Reported measurements

Experiments find that LiNbO3 (protonic, congruent, Mn-doped, for H) has an activation energy of ionic conduction of 1.1 eV.